Values from experiment

compound & method & unit cell \\
\hline
SiO2 (α phase, hexagonal, 298 K) & experiment & a = 4.91 Å, c = 5.41 Å \\
LaSb (Fm-3m, NaCl type) & experiment & a = 6.49 Å \\
K3Rh(NO2)6 (J2_1 or related structure) & experiment & a = 10.63 Å \\
Fe3O4 (Fd-3m, spinel, cubic phase, above Verwey transition) & experiment & a = 8.39 Å \\
SiSn2S4 (monoclinic) & experiment & a = 8.18 Å, b = 8.29 Å, c = 11.17 Å \\
K2Mg2(SO4)3 (langbeinite) & experiment & a = 9.98 Å \\
Ag3Fe(CN)6 (face-centred cubic) & experiment & a = 10.29 Å \\
MoNiP (P-62m, Fe2P type, 298 K) & experiment & a = 5.86 Å, c = 3.67 Å \\
RhVO4 (P42/mnm, C4 (rutile) type) & experiment & a = 4.62 Å, c = 2.93 Å \\
Al3Mg2 (β) & experiment & a = 28.2 Å \\
V5Si3 (tetragonal) & experiment & a = 9.43 Å, c = 4.76 Å \\
Na2Ca8(SiO3)3Si2O7(OH)6(H2O)8 (jennite) & experiment & a = 10.56 Å, b = 7.25 Å, c = 10.81 Å \\
Ni(NH3)6(PF6)2 (Fm-3m, K2PtCl6 type) & experiment & a = 11.91 Å \\
BaBiO3 (Fm-3m, powder, cubic double perovskite, 873 K) & experiment & a = 8.77 Å \\
SnS2 (P-3m1, C6 (CdI2 type)) & experiment & a = 3.66 Å \\
Se (α, monoclinic) & experiment & a = 9.01 Å, c = 11.54 Å \\
Ni0.631P0.009Sn0.36 (P63/mmc, Ni3Sn2 HT, InNi2 type, annealed at 850 C, composition by EPMA) & experiment & a = 4.14 Å, c = 5.21 Å \\
LuSF (P63/mmc, powder, hexagonal β) & experiment & a = 3.97 Å, c = 16.37 Å \\
In (tetragonal, face-centred tetragonal cell, 298 K) & experiment & a = 4.59 Å, c = 4.94 Å \\
KAl3Si3O10(OH)2 (muscovite, monoclinic) & experiment & a = 5.18 Å, b = 8.96 Å, c = 20.15 Å \\
LaMgAl11O19 (P63/mmc, hexagonal) & experiment & a = 5.58 Å, c = 22.02 Å \\
Os0.5Ru0.5 (hP2) & experiment & a = 2.72 Å \\
Sr(Ni0.33Ta0.67)O3 (hexagonal ordered perovskite, Ba(Sr0.33Ta0.67)O3 structure) & experiment & a = 5.61 Å, c = 6.92 Å \\
Pb5Sb4S11 (boulangerite, orthorhombic 4 A cell) & experiment & a = 21.24 Å, b = 23.51 Å, c = 4.04 Å \\